compound & method & formation enthalpy [kcal/mol] \\
\hline
Rb3TiBr6 & experiment & -455.1 \\
UICl3 (298 K) & experiment & -219.9 \\
U3O8 (α, 298 K) & experiment & -854.1 \\
InP (298 K) & experiment & -18 \\
FeOOH (goethite (α), 298 K) & experiment & -134.27 \\
Ni(IO3)2(H2O)4 (298 K) & experiment & -401.7 \\
LaAl4 (298 K) & experiment & -33.6 \\
KClO4 (298 K) & experiment & -103.4 \\
(NH4)2S2O8 (298 K) & experiment & -396.4 \\
RbCl (298 K) & experiment & -104.8 \\
AuBr & experiment & -3.3 \\
NaH (298 K) & experiment & -12.8 \\
HgF (298 K) & experiment & -58.7 \\
TbO1.72 (rhombohedral, 298 K) & experiment & -223.3 \\
LaCl3 (298 K) & experiment & -263.6 \\
CdO (Fm-3m, NaCl type, 298 K) & experiment & -62 \\
Nd2O3 (hexagonal, 298.15 K) & experiment & -432.4 \\
KCN (298 K) & experiment & -27.12 \\
Co (fcc, relative to hexagonal Co, 298 K) & experiment & 0.11 \\
NiSi2 (Fm-3m, CaF2 type) & experiment & -20.7 \\
Ca3P2 (298 K) & experiment & -112 \\
AlBr3 (298 K) & experiment & -123.4 \\
As2S3 (298 K) & experiment & -20 \\
UO3 (β, orthorhombic, 298 K) & experiment & -291.65 \\
WO2 & experiment & -131.4 \\
ReO2 & experiment & -100 \\
PbB4O7 (polycrystal, 298 K) & experiment & -683 \\
MgF2 (298.15 K) & experiment & -268.3 \\
TiO (Fm-3m, NaCl type, 298 K) & experiment & -135 \\
HfO2 (298 K) & experiment & -271 \\
CuBr(NH3) & experiment & -52.3 \\
Fe3Si4O10(OH)2 (298 K) & experiment & -1152.6 \\